Values from experiment

| compound | piezoelectric coefficient d15 [pC/N], experimental |
|---|---|
| Pb(Zr0.52Ti0.48)O3 (ceramic, perovskite, poled, 298 K) | 494 |
| BaTiO3 | 246 |
| Bi0.47Na0.47Ba0.06TiO3 (ceramic, perovskite, poled) | 194 |
| CdS (hexagonal 6mm) | -14 |
| ZnO | -11.34 |
| PbZn0.2933Nb0.5867Ti0.12O3 (tetragonal perovskite, single-domain, 298 K) | 653 |
| Bi4Ti3O12 (ceramic, bismuth layer (Aurivillius), 298 K) | 16 |
| BaTiO3 (ceramic, poled ceramic) | 183 |
| Pb(Zr0.52Ti0.48)O3 (ceramic, perovskite, poled ceramic, 298 K) | 494 |
| BaTiO3 (ceramic, poled, ultrasonic frequency, 298 K) | 260 |
| ZnS (hexagonal 6mm) | -2.8 |
| AlN | 3.6 |
| Pb(Mg0.3333Nb0.6667)0.67Ti0.33O3 (rhombohedral perovskite, polydomain, poled along [001], macroscopic 4mm, 298 K) | 146 |
| LiNbO3 (trigonal, 298 K) | 69 |
| KB5O8(H2O)4 | 9.5 |
| AlN (film) | -4.1 |
| BaTiO3 (tetragonal, 298 K) | 250 |
| Pb(Mg0.2167Nb0.4333Ti0.35)O3 (ceramic, perovskite, poled ceramic, 298 K) | 936 |
| Pb(Ti0.48Zr0.52)O3 (ceramic, tetragonal perovskite, poled ceramic) | 494 |
| Ba0.917Ca0.083TiO3 (ceramic, poled, low signal, 298 K) | 242 |
| Pb(Mg0.24Nb0.48Ti0.28)O3 (perovskite, [011]-poled, polydomain, mm2 macroscopic symmetry, 298 K) | 2162 |
| Pb(Mg0.24Nb0.48Ti0.28)O3 (perovskite, [001]-poled, polydomain, 4mm macroscopic symmetry, 298 K) | 122 |
| Ba2NaNb5O15 (orthorhombic 2mm) | 42 |
| Pb(Mg0.3333Nb0.6667)0.72Ti0.28O3 ([001]-poled, multidomain, effective 4mm symmetry, 298 K) | 122 |
| LiNbO3 | 74 |
| CdSe (hexagonal) | -10.5 |
| BaTiO3 (tetragonal, 298 K) | 392.3 |
| ZnO (hexagonal, 298 K) | -12 |
| Ba2NaNb5O15 (296 K) | 42 |
| CdS (P63mc, wurtzite) | -13.98 |